compound & method & effective paramagnetic moment [μB] \\
\hline
K3Mn(CN)6 (for Mn) & experiment & 3.01 \\
UAs (Fm-3m, NaCl type, for U) & experiment & 3.54 \\
NdNi1.20Al0.80 (P-62m, Fe2P type, for Nd) & experiment & 3.84 \\
Tm3Al2 (for Tm) & experiment & 7.8 \\
Ce3Ga (Pm-3m, AuCu3 type, fit above about 73 K, for Ce) & experiment & 2.64 \\
TbPt2Si2 (for Tb) & experiment & 9.55 \\
MgCr2O4 (for Cr) & experiment & 3.84 \\
Gd (α, for Gd) & experiment & 7.95 \\